CaCrO3 (perovskite, 298 K) | measured | bulk modulus 189 GPa
SmAlO3 (perovskite, isotropic aggregate) | measured | bulk modulus 198 GPa
AlPO4 (α-quartz type, adiabatic, Hill average from single-crystal constants, 298 K) | measured | bulk modulus 29.3 GPa
MgO | measured | bulk modulus 160.5 GPa
CaZrO3 (Pnma, GdFeO3-type perovskite, isothermal, from high-pressure compression) | measured | bulk modulus 154 GPa
Mg2SiO4 (wadsleyite (β), adiabatic, anhydrous, 298 K) | measured | bulk modulus 170 GPa
NaF (isothermal, converted from adiabatic, 300 K) | measured | bulk modulus 45.69 GPa
CaCO3 (R-3c, calcite, isotropic average) | measured | bulk modulus 70.2 GPa